Laboratory data

In the laboratory, Cu2Te (hexagonal) shows a unit cell of a = 4.23 Å, c = 7.27 Å.